Laboratory data

compound	unit cell (lab-measured)
K0.5CrSe2 (approximately F5_1 type)	a = 3.44 Å, c = 24.2 Å
NH4LiSO4 (II, 298 K)	a = 5.28 Å, b = 9.14 Å, c = 8.786 Å
Na2Mn5FeAl(PO4)6 (bobfergusonite, monoclinic)	a = 12.776 Å
ScB2 (P6/mmm, 298 K)	a = 3.148 Å, c = 3.515 Å